Experimental results

compound	highest zone-centre phonon (experimental) [cm⁻¹]
La2Hf2O7 (Fd-3m, powder, pyrochlore, highest Raman-active mode, F2g)	755
GaN (P63mc, wurtzite, E1 (LO), 298 K)	741
LaB6 (A1g mode, highest of the Raman-active modes)	1262
GaS (P63/mmc, β, A1g mode, 298 K)	359.9
GaSe (R3m, γ, A1 mode, 298 K)	307.4
Se (P3121, trigonal selenium, A1, Raman)	237
CdS (P63mc, wurtzite, E1 LO, 25 K)	307
Nb2O5 (C2/c, B, 298 K)	935
Ti3SiC2 (highest Raman-active mode, A1g)	678
SrTiO3 (Pm-3m, cubic perovskite, LO mode)	815
GaN (P63mc, film, wurtzite, E1(LO), Mg-doped, on sapphire)	744
CuGaSe2 (chalcopyrite, E mode)	273
LaB6 (Pm-3m, A1g mode)	1242
MnO2 (Fd-3m, film, λ (spinel), highest Raman-active mode; infrared modes not listed)	647
InN (P63mc, wurtzite, E1(LO), 300 K)	593
AgGaS2 (I-42d, LO, Γ4, 300 K)	393